Reported measurements

Experiment gives Cu2MnSnS4 (tetragonal) a density of 4.32 g/cm³.

Experiment gives Na4Sn2S6(H2O)14 (triclinic, calculated from X-ray cell) a density of 1.945 g/cm³.

Experiment gives Fe (293 K) a density of 7.869 g/cm³.

Experiment gives Ti5Si3 a density of 4.2 g/cm³.